- MgTiO3 (geikielite): density (experimental) 3.895 g/cm³
- Na2Ti3O7 (298 K): density (experimental) 3.425 g/cm³
- V3Ga: density (experimental) 6.64 g/cm³
- Te (A8): density (experimental) 6.24 g/cm³
- Cs2Hg6S7 (215 K): density (experimental) 6.789 g/cm³
- V (bcc, 293 K): density (experimental) 5.96 g/cm³
- Bi2Te2.7Se0.3 (theoretical full density): density (experimental) 7.73 g/cm³
- Al6Si2O13 (ceramic, mullite, commercial solid-state-reacted, coarse-grained): density (experimental) 3.16 g/cm³
- Ho2S3 (P21/m, monoclinic): density (experimental) 6.06 g/cm³
- Ag (native silver, isometric, specific gravity of mineral): density (experimental) 10.5 g/cm³
- EuB6 (300 K): density (experimental) 4.94 g/cm³
- Rb (initial density of shock samples): density (experimental) 1.53 g/cm³